Some typical values of the band-gap energy are 2.7 eV for Na6Pb3(PS4)4, 1.2 eV for OsP2, 0 eV for YOs4P12 and 1.9 eV for GaInP2.